The band gap is 4.1 eV for barium metatantalate and 2.1 eV for strontium tantalum oxynitride.